compound, source, superconducting temperature [K]
Pr2Ba4Cu7O14.5 (powder), experimental, 15
"SmFeAsO0.85F0.15 (P4/nmm, polycrystal, ZrCuSiAs type, magnetic onset, nominal composition, annealed at 1160 C)", experimental, 41.8
"N0.93Nb0.85Zr0.15 (Fm-3m, B1)", experimental, 13.8
HgBa2Ca2Cu3O8.4, experimental, 135
"La1.7Er0.1Sr0.2CuO4 (onset, nominal oxygen content)", experimental, 35
"(Nb0.9V0.1)3Au (Pm-3n, Cr3Si type)", experimental, 6.5
LaRhSi3 (BaNiSn3 type), experimental, 2.5
"Y0.8Pr0.2Ba2Cu3O7 (approximate, oxygen content 7-delta)", experimental, 60
Ti0.05Zr0.45Nb0.50 (quenched), experimental, 10.2
"Sr0.08WO3 (hexagonal tungsten bronze, onset)", experimental, 4
YBa2Cu3O7 (perovskite-type), experimental, 92
"Nd1.85Ce0.15CuO4 (film, onset of diamagnetism, 10 Oe, vacuum-reduced, oxygen-deficient (O4-y))", experimental, 25
"Ba(Fe0.94Co0.06)2As2 (optimal electron doping, approximate composition)", experimental, 23
"Ta34Nb33Hf8Zr14Ti11 (Im-3m, bcc)", experimental, 7.27
"HgCa3Ba2Cu4O10 (nominal oxygen content, optimum Tc)", experimental, 126
"Nb3Ge (Pm-3n, A15, onset, CVD, unirradiated, about 76 at% Nb)", experimental, 19.7
"Nb0.056Mo0.209Re0.294Ru0.344Rh0.097 (P63/mmc, hcp)", experimental, 5.46
"YBa2Cu4O8 (approximate, highest reported, p-type)", experimental, 80
"Na0.2Ba6Si46 (Pm-3n, type I clathrate)", experimental, 4.8
"Ti0.6321Nb0.3639Mn0.0040 (Im-3m, bcc, transition midpoint; beta-annealed and quenched)", experimental, 8.9
"Ti0.88Fe0.12 (β, quenched from 1000 C)", experimental, 3
Nb0.55Mo0.45, experimental, 0.148
"Bi2Sr2Ca2Cu3O10 (film, Bi-2223, zero resistance)", experimental, 102
"FeSe (α, approximate)", experimental, 8